Laboratory data

formula & method & unit cell \\
\hline
KMnF4(H2O) (C2/c setting, 298 K) & experiment & c = 10.492 Å \\
Ni(OH)2 (powder, β) & experiment & c = 4.602 Å \\
K3Dy(SO4)3 (powder, structure type 2, monoclinic) & experiment & a = 9.246 Å, b = 14.73 Å, c = 9.025 Å \\
Ba(Ca0.33Ta0.67)O3 (hexagonal ordered perovskite, Ba(Sr0.33Ta0.67)O3 structure) & experiment & a = 5.895 Å, c = 7.284 Å \\